Q: What melting point has been measured for Li (β)?
A: 181 °C.

Task: give the experimental result for SnCl4(H2O)5.
Answer: melting point 56 °C

Task: give the experimental result for Ti3S (incongruent).
Answer: melting point 1300 °C

Task: give the experimental result for Ta5Si3 (high-temperature phase).
Answer: melting point 2550 °C

Q: What melting point has been measured for NbB2?
A: 3000 °C.

Task: give the experimental result for Tb(NO3)3(H2O)6 (monoclinic).
Answer: melting point 89 °C

Task: give the experimental result for NaNO3.
Answer: melting point 306 °C

Q: What melting point has been measured for Pr2O3?
A: 2300 °C.

Task: give the experimental result for Y.
Answer: melting point 1530 °C

Q: What melting point has been measured for Be2B (cubic, approximate)?
A: 1500 °C.

Q: What melting point has been measured for Nd (β)?
A: 1020 °C.

Q: What melting point has been measured for SiO2 (β2-tridymite, metastable above 1470 C)?
A: 1670 °C.

Q: What melting point has been measured for CaCl2?
A: 774 °C.

Task: give the experimental result for YVO4.
Answer: melting point 1810 °C

Q: What melting point has been measured for Pu2C3 (incongruent (peritectic))?
A: 2050 °C.

Task: give the experimental result for TlCl.
Answer: melting point 430 °C

Task: give the experimental result for Mn(NO3)2(H2O)4.
Answer: melting point 37 °C

Q: What melting point has been measured for TlI?
A: 439 °C.

Q: What melting point has been measured for TaCl5?
A: 216 °C.

Q: What melting point has been measured for UN (congruent, at 2.5 atm)?
A: 2850 °C.

Task: give the experimental result for Fe2SiO4 (Pnma, fayalite, incongruent, to liquid and iron).
Answer: melting point 1200 °C

Task: give the experimental result for HgBr2.
Answer: melting point 237 °C

Task: give the experimental result for CaSiO3.
Answer: melting point 1540 °C

Task: give the experimental result for Zr3Al2 (incongruent).
Answer: melting point 1480 °C